Values from experiment

| composition | elastic constant C12 [GPa], measured |
|---|---|
| KCl (300 K) | 7.12 |
| RbBr | 4.74 |